formula & method & standard entropy [J/(mol K)] \\
\hline
KHF2 (298 K) & experiment & 104.2 \\
TiN (298 K) & experiment & 30.29 \\
ZrO2 (P21/c, monoclinic, 298 K) & experiment & 50.32 \\
CeNi5 (298.15 K) & experiment & 213.84 \\
FeF2 (298 K) & experiment & 86.97 \\
PbCl2 (298.15 K) & experiment & 136 \\
Pr6O11 (298 K) & experiment & 488.6 \\
C (diamond, 298 K) & experiment & 2.4405 \\
MgO (microcrystalline, 298 K) & experiment & 27.89 \\
Na2O (298 K) & experiment & 75.3 \\
GaP (298 K) & experiment & 52.33 \\
Al2SiO5 (Pnma, sillimanite, 298 K) & experiment & 95.79 \\
CdSiO3 (monoclinic, 298 K) & experiment & 97.5 \\
Sb2O5 (cubic, 298 K) & experiment & 125.1 \\
Mg2Si2O6 (P21/c, clinoenstatite, 298 K) & experiment & 135 \\
Zn (298 K) & experiment & 42 \\
NaAlSi2O6(H2O) (analcime, 298.15 K) & experiment & 234.43 \\
Ti (hexagonal, 298 K) & experiment & 30.7 \\
MoS2 (molybdenite, 298 K) & experiment & 62.6 \\
Ag2SiO3 & experiment & 177.49 \\
InI (Cmcm, 298 K) & experiment & 123.8 \\
Ga2S3 (cubic) & experiment & 161 \\
ReCl3 (298 K) & experiment & 123.85 \\
Fe2O3 (298 K) & experiment & 87.9 \\
B (R-3m, β-rhombohedral, 298 K) & experiment & 5.87 \\
PbI2 (298 K) & experiment & 175.2 \\
SbCl3 (298 K) & experiment & 186.2 \\
PbI2 (298 K) & experiment & 174.9 \\
Cu2Sn4S9 (298 K) & experiment & 560.3 \\
CuS (298 K) & experiment & 66.52 \\
TiC (298 K) & experiment & 24.74 \\
TiO2 (P42/mnm, rutile, 298 K) & experiment & 50.5 \\